Laboratory data

- ThP: pressure derivative of the bulk modulus (experimental) 5
- Al2O3 (R-3c, α-Al2O3, isothermal modulus, Hill average, 298 K): pressure derivative of the bulk modulus (experimental) 4.29
- MgO (adiabatic, Birch-Murnaghan fit): pressure derivative of the bulk modulus (experimental) 4.16
- PbTe (Fm-3m, NaCl type, 298 K): pressure derivative of the bulk modulus (experimental) 3.8
- Zn: pressure derivative of the bulk modulus (experimental) 4.4
- BaFBr: pressure derivative of the bulk modulus (experimental) 7.6
- Pb (Fm-3m, fcc): pressure derivative of the bulk modulus (experimental) 5.8
- Na2CsC60 (powder, monoclinic polymer, Murnaghan fit, high-pressure phase extrapolated to zero pressure, 298 K): pressure derivative of the bulk modulus (experimental) 11
- LiF (powder, from equation-of-state fit): pressure derivative of the bulk modulus (experimental) 4.3
- Zr: pressure derivative of the bulk modulus (experimental) 3.8
- Fe2SiO4 (Fd-3m, ahrensite): pressure derivative of the bulk modulus (experimental) 4.4
- BaO (isothermal, 298 K): pressure derivative of the bulk modulus (experimental) 5.67